Measured properties

Q: What Young's modulus has been measured for Al2O3 (approximate rounded value, 1773 K)?
A: 300 GPa.

Q: What Young's modulus has been measured for Mg (polycrystal, sintered and extruded, 98.5% purity)?
A: 45 GPa.

Q: What Young's modulus has been measured for SiC (ceramic, hot-pressed, Al-doped, density 3.20 g/cm3)?
A: 450 GPa.

Task: give the experimental result for TiC (1003 K).
Answer: Young's modulus 420 GPa

Task: give the experimental result for TiC0.91 (isotropic average from single-crystal stiffnesses, 298 K).
Answer: Young's modulus 448 GPa

Q: What Young's modulus has been measured for Al2O3 (ceramic, 99.5% Al2O3, density 3.90 g/cm3)?
A: 370 GPa.

Task: give the experimental result for Be (polycrystal, commercial-purity grade I-70A).
Answer: Young's modulus 289 GPa

Task: give the experimental result for Al (film, evaporated, 1 um film on Si, nanoindentation, 298 K).
Answer: Young's modulus 72 GPa